{"formula": "MoS2 (molybdenite)", "source": "measured", "Vickers hardness [kgf/mm²]": 20}
{"formula": "Al2O3 (R-3c, α)", "source": "measured", "Vickers hardness [kgf/mm²]": 2100}
{"formula": "CrN (film, HV0.01, mean value, tool coating)", "source": "measured", "Vickers hardness [kgf/mm²]": 1750}
{"formula": "B4C (ceramic, hot pressed, approximate)", "source": "measured", "Vickers hardness [kgf/mm²]": 3000}
{"formula": "MgO", "source": "measured", "Vickers hardness [kgf/mm²]": 750}
{"formula": "Mg (powder, gas-atomized powder particles, 99.8% Mg)", "source": "measured", "Vickers hardness [kgf/mm²]": 39.3}
{"formula": "Fe3C (orthorhombic cementite)", "source": "measured", "Vickers hardness [kgf/mm²]": 1100}
{"formula": "VC (Fm-3m, NaCl type, 50 g load)", "source": "measured", "Vickers hardness [kgf/mm²]": 2800}
{"formula": "TiO2 (ceramic, HV0.5, sintered, density 4.0 g/cm3)", "source": "measured", "Vickers hardness [kgf/mm²]": 880}
{"formula": "Ni (annealed)", "source": "measured", "Vickers hardness [kgf/mm²]": 100}
{"formula": "UO2 (97% dense)", "source": "measured", "Vickers hardness [kgf/mm²]": 600}
{"formula": "Ni (polycrystal, untreated base metal, 50 g load)", "source": "measured", "Vickers hardness [kgf/mm²]": 110}
{"formula": "Ni0.772W0.228 (amorphous, film, as electrodeposited, 298 K)", "source": "measured", "Vickers hardness [kgf/mm²]": 752}
{"formula": "Al0.97Fe0.03 (splat-cooled metastable solid solution, microhardness)", "source": "measured", "Vickers hardness [kgf/mm²]": 300}
{"formula": "NaCl (load 0.02 N, 10 s)", "source": "measured", "Vickers hardness [kgf/mm²]": 22.3}
{"formula": "Mo (Im-3m, bcc)", "source": "measured", "Vickers hardness [kgf/mm²]": 200}
{"formula": "TiN (film, PVD hard coating)", "source": "measured", "Vickers hardness [kgf/mm²]": 2400}
{"formula": "Cu3AsS4 (enargite, natural mineral, mean, perpendicular to cleavage)", "source": "measured", "Vickers hardness [kgf/mm²]": 160}
{"formula": "TiN (Fm-3m, B1, HV 0.1)", "source": "measured", "Vickers hardness [kgf/mm²]": 2450}
{"formula": "SiO2 (quartz, typical literature value)", "source": "measured", "Vickers hardness [kgf/mm²]": 1090}
{"formula": "K2SO4 (literature value)", "source": "measured", "Vickers hardness [kgf/mm²]": 130}
{"formula": "ZrC (HV 0.05 microhardness)", "source": "measured", "Vickers hardness [kgf/mm²]": 2700}
{"formula": "SiC (ceramic, sintered, 5 kg load)", "source": "measured", "Vickers hardness [kgf/mm²]": 2281}
{"formula": "KB5O8(H2O)4 (25 g load, along b)", "source": "measured", "Vickers hardness [kgf/mm²]": 68.8}
{"formula": "Rh (Fm-3m, fcc, annealed)", "source": "measured", "Vickers hardness [kgf/mm²]": 110}
{"formula": "Pt (99.9% purity, 1173 K)", "source": "measured", "Vickers hardness [kgf/mm²]": 23}
{"formula": "Y3Al5O12 (Ia-3d, (111) face, garnet)", "source": "measured", "Vickers hardness [kgf/mm²]": 1700}
{"formula": "TiO2 (P42/mnm, rutile)", "source": "measured", "Vickers hardness [kgf/mm²]": 942}
{"formula": "Mo0.961Hf0.039 (77 K)", "source": "measured", "Vickers hardness [kgf/mm²]": 455}
{"formula": "K2SO4 (load 0.02 N, 10 s)", "source": "measured", "Vickers hardness [kgf/mm²]": 112.6}
{"formula": "TaB2 (microhardness, load-dependent, approximate guide value)", "source": "measured", "Vickers hardness [kgf/mm²]": 2600}
{"formula": "NbB2 (film, boride layer grown by boriding the metal)", "source": "measured", "Vickers hardness [kgf/mm²]": 2200}